{"formula": "LiIO3 (α, 293 K)", "source": "experimental", "elastic constant C33 [GPa]": 57}
{"formula": "SiO2 (α-quartz)", "source": "experimental", "elastic constant C33 [GPa]": 107.7}
{"formula": "Pb(Zn0.3183Nb0.6367)Ti0.045O3 (constant field)", "source": "experimental", "elastic constant C33 [GPa]": 89}
{"formula": "La2CuO4 (along c, 44 K)", "source": "experimental", "elastic constant C33 [GPa]": 200}
{"formula": "Na2SO4 (thenardite, 298 K)", "source": "experimental", "elastic constant C33 [GPa]": 67.4}
{"formula": "KMg3AlSi3O10(OH)2 (phlogopite)", "source": "experimental", "elastic constant C33 [GPa]": 52}
{"formula": "CdSe (P63mc, B4 (α-ZnS type), 298 K)", "source": "experimental", "elastic constant C33 [GPa]": 84.51}
{"formula": "KH2AsO4 (tetragonal)", "source": "experimental", "elastic constant C33 [GPa]": 48.2}
{"formula": "CdS (greenockite, 298 K)", "source": "experimental", "elastic constant C33 [GPa]": 94.4}
{"formula": "C28.2SbCl5 (stage 2)", "source": "experimental", "elastic constant C33 [GPa]": 28.4}
{"formula": "SiC (α, hexagonal)", "source": "experimental", "elastic constant C33 [GPa]": 565}
{"formula": "Al2O3 (300 K)", "source": "experimental", "elastic constant C33 [GPa]": 499.11}
{"formula": "Al2SiO5 (sillimanite)", "source": "experimental", "elastic constant C33 [GPa]": 388.4}
{"formula": "SiO2 (quartz)", "source": "experimental", "elastic constant C33 [GPa]": 105.4}
{"formula": "Hf (α, adiabatic, 298 K)", "source": "experimental", "elastic constant C33 [GPa]": 196.9}
{"formula": "AlN (hexagonal, 298 K)", "source": "experimental", "elastic constant C33 [GPa]": 395}
{"formula": "Co2SiO4 (400 K)", "source": "experimental", "elastic constant C33 [GPa]": 230.7}
{"formula": "Y (hexagonal, 293 K)", "source": "experimental", "elastic constant C33 [GPa]": 76.9}
{"formula": "CaMoO4 (tetragonal, 298 K)", "source": "experimental", "elastic constant C33 [GPa]": 126.5}
{"formula": "SiC (P63mc, 4H, 300 K)", "source": "experimental", "elastic constant C33 [GPa]": 553}
{"formula": "KY(WO4)2 (dielectric axes frame, X=Nm, Y=Ng, Z=Np)", "source": "experimental", "elastic constant C33 [GPa]": 176.8}
{"formula": "LiNbO3 (trigonal, adiabatic, 298 K)", "source": "experimental", "elastic constant C33 [GPa]": 243}